Measured properties

## Te (at 4300 nm, along c)
Measured results
refractive index: 6.37

## Al2SiO5 (at 589 nm, andalusite, middle principal value)
Measured results
refractive index: 1.64